Reported measurements

- BaTi4O9 (ceramic, microwave frequency, co-precipitated, sintered 1300 C): static permittivity (experimental) 38
- Al2O3 (ceramic, at 1 GHz, 99.9% pure, 1073 K): static permittivity (experimental) 10.7
- SiC (4H, at 100 kHz to 1 MHz, along c, 298 K): static permittivity (experimental) 10.32
- Mg4Al2Ti9O25 (ceramic, microwave frequency): static permittivity (experimental) 24.7
- Sr9Ce2Ti12O37 (ceramic, microwave frequency): static permittivity (experimental) 173
- NH4H2PO4 (unclamped, along c): static permittivity (experimental) 15.4
- AlN (ceramic, at 1 MHz, 298 K): static permittivity (experimental) 8
- BeO (ceramic, at 1 MHz, 99.5% BeO, density 2.87 g/cm3): static permittivity (experimental) 6.5